composition, source, second-harmonic coefficient [pm/V]
"BaTiO3 (at 1064 nm, tetragonal 4mm, d31)", lab-measured, 15.7
"LiB3O5 (at 1064 nm, d131)", lab-measured, 0.85
"LiNbO3 (at 1064 nm, trigonal, d22, congruent)", lab-measured, 2.46
"KNbO3 (orthorhombic (mm2), d32, fundamental 1064 nm where available)", lab-measured, -12.4
"KH2PO4 (d36, approximate)", lab-measured, 0.39
"KNbO3 (orthorhombic (mm2), d24, fundamental 1064 nm where available)", lab-measured, -13
"GaSe (at 10600 nm, d22, absolute value, relative to CdSe d31)", lab-measured, 54
"KNbO3 (at 1064 nm, d32, sign uncertain)", lab-measured, 11.9
HgS (d11), lab-measured, 77
Gd2(MoO4)3 (d31), lab-measured, -2.3
"BaTiO3 (at 1064 nm, d33)", lab-measured, 6.8
"LiNbO3 (trigonal, d31)", lab-measured, -4.3
GaSe, lab-measured, 54
"Ba2NaNb5O15 (mm2, d24, fundamental 1064 nm where available)", lab-measured, -12.5
"AgGaSe2 (at 9271.4 nm, d36, absolute value)", lab-measured, 41.4
"KH2PO4 (at 1064 nm, d36)", lab-measured, 0.39